compound & method & unit cell \\
\hline
Al5C3N (E9_4) & experiment & a = 3.285 Å, c = 21.65 Å \\
CuI (F-43m, zincblende) & experiment & a = 6.08 Å \\
Ga3Pr5 (P4/ncc, Ba5Si3 type) & experiment & a = 7.939 Å, c = 14.5 Å \\
LiMnTiF6 (trigonal, LiMnGaF6 type) & experiment & a = 8.755 Å, c = 4.701 Å \\
Al2(UO2)3(PO4)2(OH)6(H2O)10 (phuralumite) & experiment & a = 13.836 Å, b = 20.918 Å, c = 9.428 Å \\
Tl2O3.08 (Ia-3, bixbyite, thallium-deficient) & experiment & a = 10.534 Å \\
Ni0.8Cu0.2Fe2O4 (Fd-3m, powder, cubic spinel) & experiment & a = 8.34 Å \\
Pb(SeO3)2 (monoclinic) & experiment & a = 4.811 Å, b = 8.768 Å, c = 7.079 Å \\
LaH2 (face-centred cubic) & experiment & a = 5.663 Å \\
Na0.064Si (Fd-3m, powder, type II clathrate) & experiment & a = 14.62 Å \\
K2S2O7 (monoclinic) & experiment & a = 12.35 Å, b = 7.31 Å, c = 7.27 Å \\
Ni2MnSn (Fm-3m, L2_1) & experiment & a = 6.052 Å \\